Consider FeVO4, which has a gap of 2.1 eV. For YbFe4P12, the gap is zero. The valence and conduction bands of K2Fe4O7 are separated by 1.44 eV. Consider Y3Fe5O12, which has a gap of about 2.8 eV. Fe3Si has no gap: it is a metal. Fe2SiS4 is characterized by a gap of about 1.54 eV.